| composition | magnetic order, experimental |
|---|---|
| Cu2FeSnS4 (I-42m, stannite) | antiferromagnetic |
| FeOOH (powder, δ, 4 K) | ferrimagnetic |
| SmRh4B4 (CeCo4B4 type) | antiferromagnetic |
| LaFeO3 (perovskite, G type, parasitic ferromagnetism) | antiferromagnetic |